{"formula": "Al2O3 (before irradiation, 1273 K)", "source": "lab-measured", "breakdown field [MV/cm]": 0.01}
{"formula": "BeO (ceramic, 99% BeO ceramic, 293 K)", "source": "lab-measured", "breakdown field [MV/cm]": 0.15}